Experiments find that Rb3ZrF7 has a melting point of 880 °C. Experiment gives Al (polycrystal, interconnect wire) a melting point of 660 °C.